Measured properties

LaCo5 (hexagonal) was studied experimentally, and its density equals 8 g/cm³.

As measured, YbBe13 is found to have a density of 3.7 g/cm³.

AlN (P63mc, wurtzite, 300 K) was studied experimentally, and its density equals 3.2 g/cm³.

As measured, Sb (metallic, trigonal) is found to have a density of 6.7 g/cm³.

As measured, TiO2 (Pbca, brookite, specific gravity of mineral) is found to have a density of 4.1 g/cm³.

As measured, EuGeS3 (triclinic, X-ray density) is found to have a density of 4.2 g/cm³.

As measured, NiAs2 (rammelsbergite) is found to have a density of 7.1 g/cm³.

As measured, CdTl2SiTe4 (tetragonal) is found to have a density of 7.1 g/cm³.

V2O3 was studied experimentally, and its density equals 4.8 g/cm³.

SrAl3PO4SO4(OH)6 (R-3m, svanbergite, natural mineral, some Ca) was studied experimentally, and its density equals 3.2 g/cm³.

As measured, Ca2Mn(PO4)2(H2O)2 (P-1, fairfieldite, calculated from X-ray cell) is found to have a density of 3.1 g/cm³.

FeBe12 was studied experimentally, and its density equals 2.4 g/cm³.

As measured, ScSi1.66 is found to have a density of 3.4 g/cm³.

AlPO4(H2O)2 (metavariscite) was studied experimentally, and its density equals 2.5 g/cm³.

CaCO3(H2O)6 (293 K) was studied experimentally, and its density equals 1.8 g/cm³.

Cu0.706Zn0.294 (given as specific gravity) was studied experimentally, and its density equals 8.5 g/cm³.

As measured, Cu2CdGeTe4 (tetragonal) is found to have a density of 6 g/cm³.

Be2SiO4 (R-3) was studied experimentally, and its density equals 3 g/cm³.

As measured, VSi2 is found to have a density of 4.7 g/cm³.

Pt2FeCu (P4/mmm, tulameenite) was studied experimentally, and its density equals 15 g/cm³.

CoSO4(H2O)6 (monoclinic, specific gravity relative to water at 15 C, 288 K) was studied experimentally, and its density equals 2 g/cm³.

SrTiO3 was studied experimentally, and its density equals 5 g/cm³.

HgS (given as specific gravity) was studied experimentally, and its density equals 8.1 g/cm³.

As measured, CaCO3(H2O) (monohydrocalcite) is found to have a density of 2.4 g/cm³.

As measured, RbSb2F7 (P21/c, monoclinic) is found to have a density of 4.3 g/cm³.

W2C (hexagonal (L'3)) was studied experimentally, and its density equals 17 g/cm³.

As measured, Te0.068Se0.932 (amorphous) is found to have a density of 4.4 g/cm³.

NiSb2(OH)12(H2O)6 (bottinoite, measured specific gravity) was studied experimentally, and its density equals 2.8 g/cm³.

Au7In3 (P-3, Au7In3 type) was studied experimentally, and its density equals 16 g/cm³.

B4.3C (carbon-rich limit of homogeneity range) was studied experimentally, and its density equals 2.5 g/cm³.

Se (P3121, hexagonal) was studied experimentally, and its density equals 4.8 g/cm³.

Pt0.823Ir0.177 was studied experimentally, and its density equals 22 g/cm³.